Experimental results

| compound | linear thermal expansion coefficient [10⁻⁶/K], measured |
|---|---|
| NaCN (Fm-3m, cubic, NaCl type (NaCN I), 473 K) | 64 |
| Pb (fcc) | 28 |